Reported measurements

## Cs0.92K0.08NaFe9(PO4)6F2 (A2/m setting)
Lab-measured results
unit cell: a = 8.688 Å, b = 10.645 Å, c = 12.371 Å

## LiBaGaF6 (LiBaCrF6 type)
Lab-measured results
unit cell: a = 5.404 Å, b = 10.33 Å, c = 8.619 Å